Reported measurements

formula	bulk modulus (experimental) [GPa]
KCl (cubic, 298 K)	18
MgAl5.2O8.8 (Fd-3m, spinel, adiabatic)	202
BN (F-43m, zincblende)	369
Xe (Fm-3m, fcc)	3.6
KCl0.422Br0.578 (cubic, derived from single-crystal elastic constants, 298 K)	16
TmTe (Fm-3m)	46
Ho (adiabatic, 293 K)	40
Co (hexagonal, adiabatic, from single-crystal elastic constants, Voigt average, 523 K)	183
Fe2SiO4 (Fd-3m, ringwoodite, isothermal, converted from adiabatic)	200
Mg2SiO4 (Fd-3m, spinel, isothermal)	183
NiZr2 (I4/mcm, CuAl2 (C16) type, extrapolated to 0 K)	119
Cr (bcc, extrapolated to 0 K, 0 K)	192
Zn (isothermal)	61
W (298 K)	333
YS	93
Mg2GeO4	179
MgO (adiabatic, isotropic average from single-crystal moduli, 1000 K)	151
Cd (P63/mmc, hcp, self-consistent average of single-crystal elastic constants, 298 K)	54
I8Sb8Ge38 (298 K)	65
TaSe2	44
Ti (commercial purity)	110
NaF (from measured single-crystal elastic constants, 300 K)	48
KCl (Fm-3m, rock salt, isothermal, from single-crystal elastic constants, 297 K)	17
Zr (hcp)	95
Au	175
MgO (periclase, 298 K)	162
Fe7C3 (ferromagnetic, from 0-7 GPa compression fit, 300 K)	186
Fe0.704Cr0.202Ni0.094 (fcc)	160
Ni (soft)	177
K (300 K)	3.2